Experiment gives BaTh(VO4)2 (monoclinic, along b, 1173 K) a linear thermal expansion coefficient of 14 10⁻⁶/K. Experiments find that YBa2Cu3O7 (oxygen content 7-x, along a) has a linear thermal expansion coefficient of 14 10⁻⁶/K.